Reported measurements

Fe0.361Ni0.639 (for Fe, 1173 to 1473 K) | experimental | activation energy of diffusion 272 kJ/mol
Fe (for H) | experimental | activation energy of diffusion 4.1 kJ/mol
Ni (for H) | experimental | activation energy of diffusion 36 kJ/mol
Fe0.85V0.15 (α, chemical interdiffusion, for V, 1223 to 1523 K) | experimental | activation energy of diffusion 220 kJ/mol
Fe (Fm-3m, γ, average of literature values, for N) | experimental | activation energy of diffusion 152 kJ/mol
Ag0.5152Mg0.4848 (polycrystal, for Ag, 773 to 973 K) | experimental | activation energy of diffusion 165 kJ/mol
Ti (P63/mmc, α, for H, 923 to 1273 K) | experimental | activation energy of diffusion 52 kJ/mol
Fe (Fm-3m, γ, for C) | experimental | activation energy of diffusion 140 kJ/mol